DyPt2Si2 | measured | Néel temperature 7 K
BiNiO3 (P-1, triclinic perovskite) | measured | Néel temperature 300 K
ErMnO3 (hexagonal, approximate value) | measured | Néel temperature 80 K
Tb (I) | measured | Néel temperature 228 K
Ca3Fe2(SiO4)3 (Ia-3d, garnet) | measured | Néel temperature 12 K
(NH3)KRb2C60 (powder) | measured | Néel temperature 76 K
MnO | measured | Néel temperature 118 K
HoMn6Ge6 | measured | Néel temperature 466 K
CuB2O4 (I-42d, paramagnetic to commensurate weakly ferromagnetic (canted) phase) | measured | Néel temperature 21 K
Ce (hcp) | measured | Néel temperature 12 K
Cr (Im-3m, bcc, spin density wave) | measured | Néel temperature 312 K
YbRh2Si2 | measured | Néel temperature 0.08 K
LaMnO3 (perovskite) | measured | Néel temperature 141 K
SrFeO3 (perovskite, helical magnetic order) | measured | Néel temperature 134 K
EuGe3 | measured | Néel temperature 36 K
AgCrO2 (delafossite, 120-degree spin structure) | measured | Néel temperature 21 K
Mn2P2O7 | measured | Néel temperature 14 K
PrB6 | measured | Néel temperature 6.9 K
Co0.67Te | measured | Néel temperature 115 K
Y0.45Ca0.55MnO3 (Pnma, powder, orthorhombic perovskite, approximate) | measured | Néel temperature 100 K
LuFeO3 (orthoferrite, canted antiferromagnet, printed as Tc) | measured | Néel temperature 623 K
Na4(AlSiO4)3 (sodalite) | measured | Néel temperature 48 K
TbMo6S8 (Chevrel phase) | measured | Néel temperature 1.1 K
GdMo6S8 (Chevrel phase) | measured | Néel temperature 0.84 K
GdP (Fm-3m, NaCl type) | measured | Néel temperature 15 K
YbRh2Si2 | measured | Néel temperature 0.07 K
HoMnO3 (Pnma, orthorhombic perovskite, approximate; incommensurate to paramagnetic transition) | measured | Néel temperature 40 K
MnF2 (P42/mnm, rutile) | measured | Néel temperature 68 K
LaMnO3 (Pnma, ceramic, orthorhombic perovskite, argon annealed, with weak ferromagnetism) | measured | Néel temperature 140 K
Mn2Pd3 (upper of two transitions) | measured | Néel temperature 643 K
KFeF3 | measured | Néel temperature 112 K
Sm (hexagonal sites) | measured | Néel temperature 106 K